Measured properties

Zn4Si2O7(OH)2(H2O) (hemimorphite, near a-c plane; along = direction cosines, along [0.159,-0.016,-0.987], 298 K) by measurement -> longitudinal speed of sound 5897 m/s
Mg by measurement -> longitudinal speed of sound 5750 m/s
WC by measurement -> longitudinal speed of sound 6655 m/s
Mg1.7Fe0.22SiH0.16O4 (Fd-3m, hydrous ringwoodite, aggregate average from single-crystal stiffnesses, 298 K) by measurement -> longitudinal speed of sound 9285 m/s
Mg (polycrystal) by measurement -> longitudinal speed of sound 5820 m/s
CdS (P63mc, wurtzite, piezoelectrically stiffened, thickness-extensional mode, along c) by measurement -> longitudinal speed of sound 4500 m/s
Zn3As2 (polycrystal) by measurement -> longitudinal speed of sound 4385 m/s
Zn4Si2O7(OH)2(H2O) (hemimorphite, near a-b plane; along = direction cosines, along [-0.845,-0.533,0.048], 298 K) by measurement -> longitudinal speed of sound 5651 m/s
ZnO (film, oriented film) by measurement -> longitudinal speed of sound 6400 m/s
Mo (polycrystal, bcc) by measurement -> longitudinal speed of sound 6485 m/s